Experimental results

composition & method & unit cell \\
\hline
CsSc(SO4)2 (P321, powder, trigonal, anhydrous alum type) & experiment & a = 5.095 Å \\
NH4ZnF3 (cubic perovskite, 298 K) & experiment & a = 4.118 Å \\
YCoAl4 (orthorhombic) & experiment & a = 7.39 Å, b = 12.76 Å, c = 9.39 Å \\
FeTe2 (C18) & experiment & a = 5.26 Å, b = 6.268 Å, c = 3.876 Å \\
Ta (bcc, bulk) & experiment & a = 3.303 Å \\
KIO3 (perovskite (E2_1), indexed as cubic perovskite type) & experiment & a = 4.47 Å \\
Fe0.9Al1.1GeO5 (powder, andalusite, 298 K) & experiment & a = 8.046 Å, b = 8.182 Å, c = 5.776 Å \\
KAgF3 (GdFeO3 type) & experiment & a = 6.27 Å, c = 8.3 Å \\